Values from experiment

When PbBi4Se7 (incongruent) is measured, the melting point is 705 °C.

Researchers measured Ta2N and found that its melting point is 2950 °C.

When Be (rounded to nearest 10 C) is measured, the melting point is 1280 °C.

Researchers measured InPbCl3 (β) and found that its melting point is 358 °C.